Values from experiment

formula, source, bond length [Å]
"AlCl3 (C2/m, AlCl3 type, shortest of three distances, for Al-Cl)", measured, 2.295
"BaVS3 (BaNiO3 type, metal-metal distance along face-sharing chain, for V-V)", measured, 2.81
"Y2O3 (powder, Eu3+-doped bulk material, average, for Y-O)", measured, 2.34
"NaNO2 (Immm, I, for N-O, 458 K)", measured, 1.217
RbBr (for Rb-Br), measured, 3.418
"As4S3 (Pnma, dimorphite, intramolecular, both modifications I and II, for As-As)", measured, 2.44
"Rb2O (Fm-3m, anti-fluorite, for Rb-O)", measured, 2.925
"SbF5 (mean bridging Sb-F, tetrameric units, for Sb-F)", measured, 2.03
"NaY(SO4)2(H2O) (mean over 9 neighbours, for Y-O)", measured, 2.415
"GeO2 (rutile type, the other two bonds of the octahedron, for Ge-O)", measured, 1.906
"Gd2Cl3 (shortest Gd-Gd distance, along shared octahedron edges, for Gd-Gd)", measured, 3.37
"La0.7Sr0.3Mn0.9Cu0.1O3 (R-3c, for Mn-O, 298 K)", measured, 1.9507
"Al4K12P8 (P-1, in dimeric anions, shorter bond, for Al-P)", measured, 2.25
"Cs (Im-3m, A2 (bcc), for Cs-Cs, 298 K)", measured, 5.324
"FeB (orthorhombic, for Fe-Fe)", measured, 2.63
"Tl4Pt(CN)4CO3 (P4/mcc, tetragonal, for C-N)", measured, 1.16
CsCoCl3 (for Co-Cl), measured, 2.45
"Dy (P63/mmc, hcp, for Dy-Dy, 298 K)", measured, 3.503
"KH (Fm-3m, rock-salt, for K-H)", measured, 2.85
"CdPd(CN)6 (Fm-3m, cubic face-centered, for Pd-C)", measured, 2.07
"AlCl3(H2O)6 (rhombohedral, mean, for Al-O)", measured, 1.87
"Na2MoO4(H2O)2 (Pbca, for Mo-O)", measured, 1.76
Ni3S2 (for Ni-S), measured, 2.28
"AgI (F-43m, zincblende, for Ag-I)", measured, 2.803
"Ca2P2O7(H2O)2 (mean over all PO4 tetrahedra, for P-O)", measured, 1.544
"Mg2SiO4 (olivine, average metal-oxygen distance, for Mg-O)", measured, 2.12
"Tl2CO3 (O at 2.82 A from Tl, for C-O)", measured, 1.24
"Ir (for Ir-Ir, 298 K)", measured, 2.715
"U2N2S (P-3m1, Ce2O2S type, for U-N, 300 K)", measured, 2.29
"(NH4)3H(SO4)2 (letovicite, S-OH bond to hydroxyl oxygen; H disordered over two positions, for S-O)", measured, 1.529
"Ca(UO2)(UO2H)(SiO4)(SiO3OH)(H2O)4 (β-uranophane, shortest uranyl bond, first of two U sites, for U-O)", measured, 1.77
"LiF (Fm-3m, NaCl structure, half the experimental lattice constant, for Li-F)", measured, 2.01